{"formula": "MnPS3 (for Mn-S)", "source": "lab-measured", "bond length [Å]": 2.59}
{"formula": "Al2SiO5 (andalusite, mean, 5-coordinated Al2 site, for Al-O)", "source": "lab-measured", "bond length [Å]": 1.836}
{"formula": "CdTe (F-43m, zincblende, from the lattice constant, for Cd-Te)", "source": "lab-measured", "bond length [Å]": 2.8063}
{"formula": "RuP2 (Pnnm, marcasite/loellingite type, for P-P, 298 K)", "source": "lab-measured", "bond length [Å]": 2.234}